formula, source, thermal conductivity [W/(m K)]
"Y2SiO5 (C2/c, monoclinic C2/c, undoped, 303 K)", measured, 4.4
"LiYb0.25Y0.75F4 (along c, 298 K)", measured, 3.41
Gd2Zr2O7, measured, 1.6
"Cu (0.1% impurities, 673 K)", measured, 363
"Os (P63/mmc, hcp, 273 to 373 K)", measured, 87.9
"C (amorphous, 500 K)", measured, 1.9
"Ti0.95Ta0.05S2 (polycrystal, lattice part, textured sintered sample, in the basal plane, 700 K)", measured, 1.05
"Cu0.7Zn0.3 (brass, Cu 70% Zn 30%, 173.2 K)", measured, 89
"SiC (ceramic, direct-sintered, bulk density 3.10 g/cm3)", measured, 110
"CeFe3CoSb12 (Im-3, polycrystal, 4.4e+21 carriers per cm³, filled skutterudite, total, 98% dense, 298 K)", measured, 1.9
"Eu (bcc, 298 K)", measured, 13.9
"K2.5Bi8.5Se14 (total, undoped, 298 K)", measured, 1.24
"Cu0.686Zn0.314 (α, 291 K)", measured, 109
"(Ge0.333Ag0.333Bi0.333)Se (Fm-3m, rock salt, vacuum melted, equimolar cations)", measured, 0.4
"Ga (along a, 150 K)", measured, 44
ThC (NaCl type), measured, 28.9
"La (hexagonal, 293 K)", measured, 14
Zn(NO3)2(H2O)6, measured, 1
Bi0.700Sb0.300 (273 K), measured, 6.606
Pt (1200 K), measured, 83
"Al2O3 (ruby, Cr-doped (ruby))", measured, 42
"MgO (Fm-3m, periclase, 1273 K)", measured, 6.7
Ni (100 K), measured, 165
Fe2VAl0.9Ge0.1 (lattice part), measured, 11